Values from experiment

formula, source, standard entropy [J/(mol K)]
Al2S3 (298 K), measured, 116.9
"Ga (Cmce, α-Ga, 298 K)", measured, 40.727